Experimental results

Experiments find that GaP (amorphous, optical gap, linear coefficient) has a temperature slope of the gap of -0.31 meV/K. Experiments find that PbTe (optical absorption edge, 77 to 300 K) has a temperature slope of the gap of 0.4 meV/K. Experiments find that CuGaS2 (I-42d, A transition, absorption, 80 to 300 K) has a temperature slope of the gap of -0.22 meV/K. Experiments find that CdTe (direct gap) has a temperature slope of the gap of -0.42 meV/K. Experiments find that SnO2 has a temperature slope of the gap of -1.2 meV/K. Experiments find that SbSI (paraelectric, above the Curie temperature, absorption) has a temperature slope of the gap of -0.7 meV/K. Experiments find that SiC (6H, optical measurements, 6 to 200 K) has a temperature slope of the gap of -0.33 meV/K. Experiments find that CdSnP2 has a temperature slope of the gap of -0.28 meV/K. Experiment gives ZnSe (direct gap) a temperature slope of the gap of -0.48 meV/K.